Reported measurements

In the laboratory, Xe (cF4, for Xe-Xe, 4.2 K) shows a bond length of 4.336 Å.
According to lab measurements, Y0.6Pr0.4Ba2Cu3O7 (orthorhombic, Ba-O(4) bond, for Ba-O) has a bond length of 2.8797 Å.
In the laboratory, H2O2 (P43212, for O-O) shows a bond length of 1.453 Å.
In the laboratory, Li3AlN2 (Ia-3, fluorite-derived, mean over 4 neighbours, for Li-N) shows a bond length of 2.15 Å.
In the laboratory, KSrBP2O8 (I-42d, bridging P-O(2) bond, for P-O) shows a bond length of 1.579 Å.
According to lab measurements, Ca3SiO5 (Cm, M3, average, crystal from clinker, for Si-O) has a bond length of 1.595 Å.
In the laboratory, Pb5(VO4)3Cl (vanadinite, mean metal-ligand distance, 4-coordinate, for V-O) shows a bond length of 1.75 Å.
According to lab measurements, FeVO4 (Cmcm, CrVO4-type, shorter V-O1 distance, for V-O) has a bond length of 1.652 Å.
According to lab measurements, (NH4)2V(NH3)Cl5 (for V-N) has a bond length of 2.138 Å.
In the laboratory, GeO2 (amorphous, for Ge-O, 298 K) shows a bond length of 1.734 Å.
In the laboratory, MgAlB14 (Imma, partly occupied Mg site, for Mg-B) shows a bond length of 2.363 Å.
According to lab measurements, BaBiO3 (C2/m, type 1 polymorph, monoclinic, average over six O around Bi1 site, for Bi-O, 298 K) has a bond length of 2.258 Å.
According to lab measurements, Pu (Im-3m, ε, bcc, for Pu-Pu, 749 K) has a bond length of 3.147 Å.
In the laboratory, YBa2Cu3O6.66 (Pmmm, powder, orthorhombic, Cu2-O2 in-plane bond, for Cu-O, 296 K) shows a bond length of 1.933 Å.
In the laboratory, GaS (for Ga-Ga) shows a bond length of 2.45 Å.
According to lab measurements, Ba3Si4Ta6O23 (P-62m, shortest Ba-O, Ba-O(4), for Ba-O) has a bond length of 2.82 Å.
In the laboratory, Ba5Si4O12(OH)2 (P4/mnc, Ba(2) site, shortest, for Ba-O) shows a bond length of 2.92 Å.
In the laboratory, Co9S8 (Fm-3m, cubic, octahedral Co(1) site, for Co-S) shows a bond length of 2.39 Å.
In the laboratory, Mo6Se8 (R-3, Chevrel phase, average of two intracluster distances, for Mo-Mo) shows a bond length of 2.76 Å.
According to lab measurements, Cd(NH3)4I6 (for Cd-N) has a bond length of 2.319 Å.
According to lab measurements, NaAlSi2O6 (C2/c, jadeite, mean distance, for Si-O, 300 K) has a bond length of 1.62 Å.
In the laboratory, YBa2(Cu0.983Co0.017)3O7 (powder, tetragonal, short Co-O shell around Co dopant; oxygen content 7-delta, for Co-O) shows a bond length of 1.75 Å.
According to lab measurements, SbI3 (intramolecular bond in molecular crystal, for Sb-I) has a bond length of 2.87 Å.
According to lab measurements, Nb3Sn (Pm-3n, A15, for Nb-Nb) has a bond length of 2.6445 Å.